Table 3. Forbidden gap of some solids
Material	$E_g$ (eV)
Pb3Nb4O13	2.95
NiOOH	1.75